Measured properties

Researchers measured Ag (zero-temperature value, extrapolated from 4 K, elastic) and found that its Debye temperature is 226 K.

Researchers measured TlCdF3 (Pm-3m, perovskite (cubic), from room-temperature elastic constants, Hill average, elastic, 298 K) and found that its Debye temperature is 229 K.